Reported measurements

Task: give the experimental result for Na2S2O3(H2O)5.
Answer: heat capacity 363 J/(mol K)